- Ba2NaNb5O15 (296 K): piezoelectric coefficient e15 (measured) 2.8 C/m²
- LiNbO3: piezoelectric coefficient e15 (measured) 3.8 C/m²
- LiNbO3 (trigonal, 298 K): piezoelectric coefficient e15 (measured) 3.7 C/m²
- AlN (P63mc, wurtzite, 298 K): piezoelectric coefficient e15 (measured) -0.48 C/m²